CdSb (Pbca, 298 K) | measured | formation enthalpy -15.1 kJ/mol
LiI (Fm-3m, NaCl type, 298 K) | measured | formation enthalpy -271.1 kJ/mol